Laboratory data

Task: give the experimental result for SiO2 (amorphous, approximate value).
Answer: static permittivity 3.78